Values from experiment

## Fe2TiO4 (at 589 nm, ulvöspinel, 298 K)
Experimental results
reflectance: 16 %

## Au (at 460 nm)
Experimental results
reflectance: 37 %

## Pt (at 7000 nm)
Experimental results
reflectance: 95 %

## Zn (at 507.1 nm, along c)
Experimental results
reflectance: 82 %

## Si (at 826.5 nm)
Experimental results
reflectance: 33 %

## Pb2Bi2S5 (at 600 nm, cosalite, mean over grains, unpolarised, natural mineral)
Experimental results
reflectance: 42 %

## Ir (polycrystal, at 404 nm, fcc, polished)
Experimental results
reflectance: 66 %

## BaF2 (at 47000 nm, reststrahlen peak maximum, 298 K)
Experimental results
reflectance: 95 %

## Co9S8 (cobaltpentlandite, polished ore mineral, visible light, rounded)
Experimental results
reflectance: 54 %

## Al (film, at 10000 nm, freshly evaporated opaque film)
Experimental results
reflectance: 99 %

## Cu5FeS4 (at 546 nm, bornite)
Experimental results
reflectance: 20 %

## Sb2S2O (at 580 nm, kermesite, R2, maximum of bireflectance pair)
Experimental results
reflectance: 29 %

## CuS (at 589 nm, covellite, maximum of anisotropic reflectance)
Experimental results
reflectance: 24 %

## Ni9Sb2S8 (P4/mmm, at 640 nm, tučekite, R1, polished section, natural mineral with minor Fe, Co)
Experimental results
reflectance: 50 %

## Sb2AsS2 (at 440 nm, pääkkönenite, R1, polished section, lower of two polarisations)
Experimental results
reflectance: 41 %

## ZnO (at 546 nm, zincite)
Experimental results
reflectance: 12 %

## CaCO3 (at 33000 nm, calcite, residual-ray band)
Experimental results
reflectance: 61 %

## FeTe2 (Pnnm, at 580 nm, frohbergite, R1, lower of bireflectance pair)
Experimental results
reflectance: 51 %

## Pb3Sb8S15 (C2/c, at 580 nm, fülöppite, R2, higher polarised reflectance)
Experimental results
reflectance: 40 %

## Ni (film, at 10600 nm, evaporated film, 298 K)
Experimental results
reflectance: 97 %

## Rh (film, at 400 nm)
Experimental results
reflectance: 76 %

## Ge (at 12398 nm)
Experimental results
reflectance: 36 %

## Ir (at 1710 nm)
Experimental results
reflectance: 85 %

## FeS (at 589 nm, mackinawite, maximum of bireflectance, natural mineral)
Experimental results
reflectance: 46 %

## MnO2 (Pnma, at 548 nm, ramsdellite, maximum over polarisation directions, in air)
Experimental results
reflectance: 33 %

## Rh (at 700 nm, polished, near-normal incidence)
Experimental results
reflectance: 79 %

## Au (at 413 nm, 300 K)
Experimental results
reflectance: 36 %

## Cu2O (cuprite, white light (3050 K source), relative to pyrite 54.5%, 298 K)
Experimental results
reflectance: 27 %

## Pb9As13S28 (P21, at 700 nm, liveingite, R1, minimum for polarised light)
Experimental results
reflectance: 30 %

## NiAs2 (Pnnm, polycrystal, at 1000 nm, rammelsbergite, mean, unpolarised, in air)
Experimental results
reflectance: 53 %

## CuAgSe (at 580 nm, eucairite, R2, polished section)
Experimental results
reflectance: 37 %

## Se (P3121, at 580 nm, trigonal, R2, maximum of anisotropic section)
Experimental results
reflectance: 34 %